Li3.45Si0.45P0.55S4 (tetragonal, for Li) | measured | activation energy of ionic conduction 0.27 eV
NaCl (from fit of sigma T, 823 to 1000 K) | measured | activation energy of ionic conduction 1.89 eV
NaNO3 (along c, 313 to 513 K) | measured | activation energy of ionic conduction 0.87 eV
Ce0.8Sm0.15Sr0.04Ba0.01O1.875 (ceramic, total conductivity in air, oxygen content nominal, for O, 873 to 1173 K) | measured | activation energy of ionic conduction 0.76 eV
Li6BaLa2Ta2O12 (garnet, for Li) | measured | activation energy of ionic conduction 0.4 eV
NaCl (extrinsic, unassociated cation vacancies, for Na) | measured | activation energy of ionic conduction 0.68 eV
La1.98Ca0.02Ce1.5Zr0.5O7 (protonic, wet air (pH2O 0.025 bar), at or below 500 C, oxygen content nominal, for H) | measured | activation energy of ionic conduction 0.97 eV
La0.9Sr0.1Ga0.8Mg0.2O2.85 (for O) | measured | activation energy of ionic conduction 1.13 eV